Laboratory data

[experimental] Al2O3 (sapphire): longitudinal speed of sound = 11500 m/s
[experimental] Ag (approximate typical value, 298 K): longitudinal speed of sound = 3700 m/s
[experimental] Cr: longitudinal speed of sound = 6200 m/s
[experimental] BaSnO3 (ceramic, cubic): longitudinal speed of sound = 6373 m/s
[experimental] Sn (polycrystal, tetragonal): longitudinal speed of sound = 3293 m/s
[experimental] Li (Im-3m, bcc): longitudinal speed of sound = 6000 m/s
[experimental] TiB2 (ceramic, hot-pressed armor-grade): longitudinal speed of sound = 11000 m/s
[experimental] Au: longitudinal speed of sound = 3280 m/s
[experimental] NaCl: longitudinal speed of sound = 4780 m/s
[experimental] TeO2 (P41212, paratellurite, along c): longitudinal speed of sound = 4260 m/s
[experimental] SiO2 (amorphous, film, vitreous silica, thermally oxidized Si, phonons near 100 GHz and above): longitudinal speed of sound = 5840 m/s
[experimental] Zn (P63/mmc, polycrystal, hcp): longitudinal speed of sound = 4114 m/s
[experimental] CaSO4 (anhydrite): longitudinal speed of sound = 5640 m/s
[experimental] Gd10(SiO4)6O3 (P63/m, oxyapatite): longitudinal speed of sound = 5657.8 m/s
[experimental] ZnO (hexagonal, class 6mm, piezoelectrically stiffened, along c): longitudinal speed of sound = 6400 m/s
[experimental] Si (along [111]): longitudinal speed of sound = 9360 m/s
[experimental] Au (hard drawn, 293 K): longitudinal speed of sound = 3240 m/s
[experimental] B4C (R-3m, rhombohedral, near B4C, 300 K): longitudinal speed of sound = 13780 m/s
[experimental] Al2O3 (R-3c, sapphire, along c): longitudinal speed of sound = 11100 m/s
[experimental] UO2 (Fm-3m, ceramic, fluorite, corrected to full density, 300 K): longitudinal speed of sound = 5358 m/s
[experimental] Cu (polycrystal): longitudinal speed of sound = 4689 m/s